Experimental results

compound	optical gap (lab-measured) [eV]
AlN (film, cubic, approximate value; polycrystalline film by pulsed laser deposition at 800 C, cubic phase inferred, spectroscopic ellipsometry)	5.0
SnO2 (film, direct, Al-doped (2.31-8.16% Al), nanocrystalline, approximate, optical transmittance)	3.98
CdO (film, SILAR film, annealed at 450 C, 9 nm crystallites)	2.24
P (black phosphorus, bulk, optical absorption)	0.35
MnO (interband absorption edge, assigned Mn 3d to Mn 4s, optical absorption, 4.2 K)	3.6
Fe2O3 (film, passive film on the metal, photocurrent spectroscopy)	1.95
Si (amorphous, film, hydrogenated a-Si:H, undoped, PECVD at 230 C)	1.6
CuInTe2 (direct, n-type, In-doped, optical absorption, 300 K)	0.97
ZnO (P63mc, film, wurtzite, undoped, sputtered at 500 C, optical transmittance and reflectance)	3.27
Bi2Nd2Ti3O12 (film)	4.13
Si (table mostly from optical gaps)	1.1
WS2 (monolayer, band-gap emission energy, mechanically exfoliated monolayer, photoluminescence)	1.99
Si (amorphous, film, rf-sputtered, thin-film analyzer)	1.2
Ga2O3 (C2/m, β, direct absorption edge, E parallel to a*, Mg-doped (010) substrate, polarized transmittance, along a*, 298 K)	4.57
CuBr (optical, 300 K)	2.9
SnO2 (film, laser photodeposited at room temperature)	3.2